According to lab measurements, Ni0.759Cr0.220Mn0.021 (annealed 400 C 1 h, nominal composition converted from wt%) has a resistivity of 107.4 μΩ cm.